Measured properties

[measured] Si (for As, 1433 to 1663 K): diffusion prefactor D0 = 0.065 cm²/s
[measured] Co0.9974Si0.0026 (for Co, 1051 to 1321 K): diffusion prefactor D0 = 0.5 cm²/s
[measured] Ge (for Ge, 1039 to 1201 K): diffusion prefactor D0 = 7.8 cm²/s
[measured] Ti0.98V0.02 (β, interdiffusion, for V, 1173 to 1523 K): diffusion prefactor D0 = 0.006 cm²/s
[measured] Ta (for C, 2473 to 2953 K): diffusion prefactor D0 = 0.038 cm²/s
[measured] Ag (tracer, for Cd): diffusion prefactor D0 = 0.454 cm²/s
[measured] MgO (Fm-3m, rocksalt, doped with 1600 ppm Sc, for Cr): diffusion prefactor D0 = 7.6e-07 cm²/s
[measured] CoO (oxygen pressure 1 atm, for Co, 1073 to 1623 K): diffusion prefactor D0 = 0.00215 cm²/s
[measured] Ag (fcc, self-diffusion, for Ag): diffusion prefactor D0 = 0.04 cm²/s
[measured] Ni0.873Ti0.127 (for Fe, 1223 to 1523 K): diffusion prefactor D0 = 6.8 cm²/s
[measured] GaAs (for Cr, 700 to 1250 K): diffusion prefactor D0 = 4300 cm²/s
[measured] Cd (for Cd, in the basal plane): diffusion prefactor D0 = 0.1 cm²/s
[measured] Cu (for Pd, 1080 to 1328 K): diffusion prefactor D0 = 1.7 cm²/s
[measured] Fe (fcc, for Ni): diffusion prefactor D0 = 0.77 cm²/s
[measured] Be (for Be, along c, 836 to 1321 K): diffusion prefactor D0 = 0.62 cm²/s
[measured] Cu (polycrystal, for Cu, 1073 to 1313 K): diffusion prefactor D0 = 0.43 cm²/s